Laboratory data

According to lab measurements, CuO (bulk, upper of two antiferromagnetic transitions) has a Néel temperature of 230 K.
According to lab measurements, MnO (first-order transition, type II order) has a Néel temperature of 117.5 K.
In the laboratory, (NH3)K3C60 (orthorhombic) shows a Néel temperature of 40 K.
In the laboratory, U(Pt0.95Pd0.05)3 (polycrystal, spin density wave type order) shows a Néel temperature of 5.8 K.